- Cu (film, bulk value from Fuchs theory fit to thickness dependence, 298 K): electron mean free path (experimental) 45 nm
- Co (film, majority spin, spin-valve back layer, exponential decay length, 298 K): electron mean free path (experimental) 5.5 nm
- Pd (film, hot electrons about 1 eV above Fermi level, attenuation length, 298 K): electron mean free path (experimental) 17 nm
- Ni81Fe19 (spin-up (majority) electrons only, approximate): electron mean free path (experimental) 4.6 nm
- Co (minority-spin (down) electrons): electron mean free path (experimental) 0.6 nm
- CoSi2 (film, ballistic hot electrons about 0.7 eV above Fermi level, 77 K): electron mean free path (experimental) 35 nm